{"formula": "Fe (273 K)", "source": "measured", "resistivity [μΩ cm]": 8.66}
{"formula": "MoSi2 (tetragonal)", "source": "measured", "resistivity [μΩ cm]": 22}
{"formula": "Zn (at normal temperature, along c)", "source": "measured", "resistivity [μΩ cm]": 6.05}
{"formula": "Hf (polycrystal, 373.2 K)", "source": "measured", "resistivity [μΩ cm]": 42.6}